ZnSnAs₂
Bandgap: 0.7 eV

GaAs0.25Sb0.75
Bandgap: 0.68 eV